Experimental results

Ni0.65Fe0.35 (Fe percentage not stated as atomic or weight, for Ni, 1087 to 1473 K) by measurement -> diffusion prefactor D0 0.0167 cm²/s
Cu3Sn (ε, tracer, bulk, for Cu) by measurement -> diffusion prefactor D0 0.00018 cm²/s
U0.88Mo0.12 (γ, chemical interdiffusion, for Mo, 1123 to 1323 K) by measurement -> diffusion prefactor D0 3.2 cm²/s
Ti0.869Fe0.131 (for Fe, 1123 to 1373 K) by measurement -> diffusion prefactor D0 52.2 cm²/s
Mo0.01Ti0.99 (β, interdiffusion, for Mo, 1211 to 1521 K) by measurement -> diffusion prefactor D0 1e-05 cm²/s
Ni (polycrystal, for Be, 1293 to 1673 K) by measurement -> diffusion prefactor D0 0.019 cm²/s
Si (amorphous, film, hydrogenated amorphous silicon (a-Si:H), for D) by measurement -> diffusion prefactor D0 0.017 cm²/s
Co (chemical diffusion, 0.5 at.% W, for W, 1373 to 1573 K) by measurement -> diffusion prefactor D0 0.008 cm²/s
Al (for Al, 403 to 473 K) by measurement -> diffusion prefactor D0 0.19 cm²/s
InAs (self-diffusion, for As) by measurement -> diffusion prefactor D0 3e+07 cm²/s
Se (for Se, along c, 415 to 488 K) by measurement -> diffusion prefactor D0 0.2 cm²/s
Au (lattice self-diffusion, for Au) by measurement -> diffusion prefactor D0 0.04 cm²/s
Fe (Fm-3m, austenite (γ, fcc), for W) by measurement -> diffusion prefactor D0 13 cm²/s
Nd (polycrystal, α, for Fe) by measurement -> diffusion prefactor D0 0.0046 cm²/s
Fe (with 0.004% Sn, for Fe, 1323 to 1623 K) by measurement -> diffusion prefactor D0 0.645 cm²/s
Ni (chemical diffusion, 0-0.93 at% Mo, for Mo, 1423 to 1673 K) by measurement -> diffusion prefactor D0 3 cm²/s
SiO2 (amorphous, film, B2O3 vapor, Ar, for B) by measurement -> diffusion prefactor D0 0.000123 cm²/s
Au0.95Pt0.05 (intrinsic diffusion in a concentration gradient, for Pt, 1198 to 1328 K) by measurement -> diffusion prefactor D0 0.09 cm²/s
Nb0.075Zr0.85Mo0.075 (polycrystal, for Zr, 1473 to 1773 K) by measurement -> diffusion prefactor D0 0.28 cm²/s
PbS (with Ag2S added, for Ni, 473 to 773 K) by measurement -> diffusion prefactor D0 17.8 cm²/s
Zr (α, for H, 723 to 973 K) by measurement -> diffusion prefactor D0 0.00415 cm²/s
Cu (for Au) by measurement -> diffusion prefactor D0 0.15 cm²/s
Nb0.89Ti0.11 (polycrystal, for Nb, 1973 to 2473 K) by measurement -> diffusion prefactor D0 1 cm²/s
Nb0.1Ni0.9 (polycrystal, for Ni, 1303 to 1503 K) by measurement -> diffusion prefactor D0 1.8 cm²/s